## HIO3 (293 K)
Measured results
elastic constant C23: 5.5 GPa